{"formula": "Au (cubic, adiabatic, 298 K)", "source": "experimental", "elastic constant C44 [GPa]": 42}
{"formula": "Mg (hexagonal)", "source": "experimental", "elastic constant C44 [GPa]": 16.5}
{"formula": "Cd (P63/mmc, hcp)", "source": "experimental", "elastic constant C44 [GPa]": 20.4}
{"formula": "Gd (P63/mmc, α, close-packed hexagonal, 300 K)", "source": "experimental", "elastic constant C44 [GPa]": 20.77}
{"formula": "Cr (298 K)", "source": "experimental", "elastic constant C44 [GPa]": 99}
{"formula": "Mg3Al2Si3O12 (Ia-3d, pyrope, garnet, 298 K)", "source": "experimental", "elastic constant C44 [GPa]": 90}
{"formula": "RbCl (Fm-3m, NaCl type, adiabatic, 298 K)", "source": "experimental", "elastic constant C44 [GPa]": 4.753}
{"formula": "Pb0.71Sn0.29Te (Fm-3m, NaCl structure, 298 K)", "source": "experimental", "elastic constant C44 [GPa]": 13.1}